compound & method & Néel temperature [K] \\
\hline
CuF2 (P21/c, distorted rutile, spin-canted 2D antiferromagnetic state) & experiment & 70 \\
ErAs (Fm-3m, rock-salt) & experiment & 4.5 \\
NiF2 (approximate) & experiment & 73.2 \\
GdRu2Al10 & experiment & 17.5 \\
V4O7 & experiment & 34 \\
Pr1.90Ca0.10CuO4 (T', as-grown, approximate onset) & experiment & 290 \\
La0.5Ca0.5MnO3 (approximate, transition from ferromagnetic phase) & experiment & 150 \\
Au3Mn (atomically ordered) & experiment & 145 \\
FePO4 (trigonal) & experiment & 25 \\
FeS (P63/mmc, NiAs type) & experiment & 593 \\
Mn3GaN & experiment & 288 \\
FeOOH (lepidocrocite) & experiment & 77 \\
Fe0.1989Co0.8011Cl2 & experiment & 22.4 \\
LaMnO3 (A-type antiferromagnetic order) & experiment & 141 \\
Gd0.2Lu0.8 & experiment & 100 \\
Fe2TeO6 & experiment & 218.5 \\